Experimental results

compound & method & cohesive energy [kcal/mol] \\
\hline
Ru (enthalpy of formation of gaseous atoms, 298 K) & experiment & 160 \\